## Zn (polycrystal, redistilled, cast, 103 K)
Lab-measured results
thermal conductivity: 117.3 W/(m K)

## Ti1.031S2 (polycrystal, lattice part, textured polycrystal, along c, 660 K)
Lab-measured results
thermal conductivity: 1.3 W/(m K)

## CaF2 (Kodak Irtran 3)
Lab-measured results
thermal conductivity: 9.7 W/(m K)

## Ge (1e+14 carriers per cm³, Cu-doped, 273 K)
Lab-measured results
thermal conductivity: 70 W/(m K)